Experimental results

compound & method & magnetic order \\
\hline
PtMnSb & experiment & ferromagnetic \\
MnCO3 (R-3c, trigonal, weak ferromagnetic moment) & experiment & antiferromagnetic \\
FeV2O4 (spinel, canted spins in low-temperature tetragonal phase) & experiment & ferrimagnetic \\
La2NiMnO6 (double perovskite, B-site ordered) & experiment & ferromagnetic \\
MnO (NaCl structure, type II) & experiment & antiferromagnetic \\
YbPtSb & experiment & antiferromagnetic \\
GdH2 (Fm-3m, fluorite type) & experiment & antiferromagnetic \\
Ca3MnN3 & experiment & antiferromagnetic \\